Laboratory data

formula & method & work function [eV] \\
\hline
Pr0.45La0.55B6 (effective thermionic work function, activated at 1923 K, bulk composition, 1873 K) & experiment & 2.95 \\
Bi & experiment & 4.36 \\
Fe (α, Richardson value) & experiment & 4.5 \\
Ag (pure bulk) & experiment & 4.26 \\
Ir (approximate, effective work function of electrode) & experiment & 5.6 \\
Mn (mean of literature values) & experiment & 3.95 \\
Rh ((111) face) & experiment & 5.2 \\
Rh (polycrystal, average over exposed faces, mean of several experiments) & experiment & 4.58 \\